With a bandgap of approximately 2.77 eV, BaHgSnS4 is a semiconductor.

NbS2Cl2 has a 1.89 eV bandgap.

ZnIn2S4 (hexagonal) is characterized by a bandgap of about 2.29 eV.

What is the bandgap of Li2SrGeS4? It is 3.75 eV.

The bandgap of Pd16S7 is 0 eV, as it is metallic.

CsLaGeS4 is known to have a bandgap of 3.6 eV.